Laboratory data

## BiSeI (298 K)
Measured results
unit cell: a = 8.71 Å, b = 10.54 Å, c = 4.19 Å

## Mn4Si (octagonal quasicrystal, period along the eightfold axis)
Measured results
unit cell: c = 6.2 Å

## BaCO3 (witherite)
Measured results
unit cell: b = 8.828 Å

## NH4H2PO4
Measured results
unit cell: a = 7.502 Å, c = 7.546 Å

## C (P63/mmc, graphite, 300 K)
Measured results
unit cell: a = 2.462 Å, c = 6.708 Å

## Li2TiO3 (monoclinic Li2SnO3 type)
Measured results
unit cell: a = 5.05 Å, b = 8.76 Å

## Si (approximate, rounded value)
Measured results
unit cell: a = 5.4 Å

## Cd2Ni2F6S (Fd-3m, pyrochlore)
Measured results
unit cell: a = 10.523 Å